Experimental results

Ga0.47In0.53As (film, from activation energy 1.6 meV taken as 3/4 of binding energy) | measured | exciton binding energy 2.1 meV
ZnS (P63mc, wurtzite, direct, B exciton) | measured | exciton binding energy 41 meV
CdSe | measured | exciton binding energy 13.2 meV
ZnSe (F-43m, zincblende, approximate) | measured | exciton binding energy 18 meV
ZnSiP2 (A' exciton at pseudodirect gap) | measured | exciton binding energy 27 meV
TlCl (Pm-3m, CsCl structure, direct X6+ x X6- exciton, 1s, longitudinal-valley state (peak 1B), 4.2 K) | measured | exciton binding energy 11.4 meV
GaAs (F-43m, zincblende) | measured | exciton binding energy 4.2 meV
GaN (A exciton, unstrained, 2 K) | measured | exciton binding energy 24 meV
GaN (P63mc, wurtzite, C exciton) | measured | exciton binding energy 22.4 meV
Ar (solid) | measured | exciton binding energy 1900 meV
CdTe (F-43m, zincblende) | measured | exciton binding energy 10 meV
ZnO (free exciton, approximate) | measured | exciton binding energy 60 meV
CuGaS2 (I-42d, chalcopyrite, effective Rydberg from absorption edge fit) | measured | exciton binding energy 29 meV
ZnO (approximate value) | measured | exciton binding energy 60 meV
TiO2 (P42/mnm, rutile, approximate, 1s exciton peak below main edge, 1.6 K) | measured | exciton binding energy 4 meV
LaCuOS (film, approximate) | measured | exciton binding energy 50 meV
CdS (P63mc, wurtzite, B exciton) | measured | exciton binding energy 28 meV
ZnO (B exciton) | measured | exciton binding energy 59 meV
Si | measured | exciton binding energy 14.5 meV
Cu2O (free exciton) | measured | exciton binding energy 150 meV
Si (free exciton, low temperature) | measured | exciton binding energy 14.7 meV
GaN (F-43m, zincblende, exciton Rydberg) | measured | exciton binding energy 26 meV
ZnO | measured | exciton binding energy 64 meV
CdSe (exciton Rydberg energy) | measured | exciton binding energy 16 meV